Reported measurements

Al2O3 (in the basal plane) by measurement -> Abbe number 75.3
Pb(PO3)2 (amorphous, glass, e-line Abbe number) by measurement -> Abbe number 33